Pt | experimental | work function 5.4 eV
C (film, graphene, 4 layers, CVD-grown, stacked by wet transfer) | experimental | work function 5.11 eV